Experiments find that KCl has a Poisson's ratio of 0.3.

Experiment gives Zn (polycrystal, hcp, 293 K) a Poisson's ratio of 0.25.

Experiments find that ThO2 (fluorite, 298 K) has a Poisson's ratio of 0.28.

Experiments find that GaN (hexagonal, Voigt average of measured single-crystal stiffnesses) has a Poisson's ratio of 0.26.

Experiments find that GeO2 (amorphous, 298 K) has a Poisson's ratio of 0.21.

Experiments find that Zr0.949Y0.051O1.974 (ceramic, tetragonal, 4.7 wt% yttria, 99% dense, sintered with alumina aid) has a Poisson's ratio of 0.28.

Experiments find that CsCl (Pm-3m, CsCl type, Hill average from single-crystal constants, 293 K) has a Poisson's ratio of 0.27.

Experiments find that Na0.65WO3 (cubic, Hill average from measured single-crystal constants, 431 K) has a Poisson's ratio of 0.29.